{"formula": "FeTiO3 (ilmenite, 298 K)", "source": "lab-measured", "standard entropy [J/(mol K)]": 109.5}
{"formula": "Mo5Si3 (298 K)", "source": "lab-measured", "standard entropy [J/(mol K)]": 208}
{"formula": "Bi (trigonal, 298 K)", "source": "lab-measured", "standard entropy [J/(mol K)]": 56.7}
{"formula": "TiCl3 (α, 298 K)", "source": "lab-measured", "standard entropy [J/(mol K)]": 139.8}